Reported measurements

## Ag (fcc, 293 K)
Lab-measured results
thermal conductivity: 428 W/(m K)

## Mg (P63/mmc, hcp, 80 K)
Lab-measured results
thermal conductivity: 202 W/(m K)

## LiNbO3 (may be up to 25% too high, 300 K)
Lab-measured results
thermal conductivity: 4.2 W/(m K)

## Cr (1273 K)
Lab-measured results
thermal conductivity: 62.3 W/(m K)

## Cd (approximate, 273 K)
Lab-measured results
thermal conductivity: 92 W/(m K)

## MgAl2O4 (Fd-3m, ceramic, spinel, 473 K)
Lab-measured results
thermal conductivity: 15.7 W/(m K)

## Cu3AsSe4 (298 K)
Lab-measured results
thermal conductivity: 3.4 W/(m K)

## U (400 K)
Lab-measured results
thermal conductivity: 30 W/(m K)